compound	bond length (lab-measured) [Å]
POBr3 (bond opposite Br---O contact, for P-Br)	2.14
EuFe2Si2 (I4/mmm, ThCr2Si2 type, for Fe-Si)	2.353
MnUO4 (Imma, U-O(2), longer U-O, for U-O, 298 K)	2.19
KCuF3 (distorted perovskite, shortest 2 of 6 bonds, for Cu-F)	1.89
MgSiO3 (enstatite, mean over octahedral M1 site, for Mg-O)	2.078
NaCrSi2O6 (ureyite, mean of SiO4 tetrahedron, for Si-O)	1.626
MnGeO3 (Pbca, orthopyroxene (enstatite type), mean over GeO4 tetrahedra, for Ge-O)	1.75
Cs (for Cs-Cs)	5.32
BaBiO3 (C2/m, type 1 polymorph, monoclinic I2/m, Bi1-O2 bond, for Bi-O, 298 K)	2.254
Na3ScSi2O7 (Pnma, to bridging oxygen, for Si-O)	1.68
CrO2H (R-3m, powder, α, for O-H)	1.07
ErMoB3 (P21/m, for Mo-B)	2.28